Experimental results

- Cu (293 K): transverse speed of sound (lab-measured) 2.33 km/s
- Y3Al5O12 (garnet, zero-pressure intercept of fit to high-pressure data, 298 K): transverse speed of sound (lab-measured) 4.94 km/s
- CaMgSi2O6 (C2/c, diopside, Voigt-Reuss-Hill average, 298 K): transverse speed of sound (lab-measured) 4.77 km/s
- BaSO4 (barite, isotropic polycrystalline average): transverse speed of sound (lab-measured) 2.22 km/s
- Hg2Br2 (along [110]): transverse speed of sound (lab-measured) 0.273 km/s
- TeO2 (polarised along [-110], along [110]): transverse speed of sound (lab-measured) 0.617 km/s
- W: transverse speed of sound (lab-measured) 2.9 km/s
- NaBi(MoO4)2 (I41/a, scheelite type, polarised along [100] or [010], along [001]): transverse speed of sound (lab-measured) 2.11 km/s
- Cd (polycrystal, 293 K): transverse speed of sound (lab-measured) 1.5 km/s
- H2O (hexagonal ice, Hill average of measured single-crystal constants, 257 K): transverse speed of sound (lab-measured) 1.993 km/s
- MgO (isotropic average): transverse speed of sound (lab-measured) 6.04 km/s
- Cd (hcp): transverse speed of sound (lab-measured) 1.676 km/s
- PbMoO4 (Hill average from single-crystal elastic constants, 298 K): transverse speed of sound (lab-measured) 1.899 km/s
- LiNbO3 (slow shear wave, along a): transverse speed of sound (lab-measured) 4.08 km/s
- Fe1.92Mg0.69Ca0.33Mn0.06Al2Si3O12 (Ia-3d, garnet, displacement [1-10], along [110]): transverse speed of sound (lab-measured) 4.92 km/s
- Si3N4 (P63/m, ceramic, β, textured, hot-pressed with 2.5% MgO; polarised perpendicular to pressing axis, along perpendicular to hot-pressing axis): transverse speed of sound (lab-measured) 6.366 km/s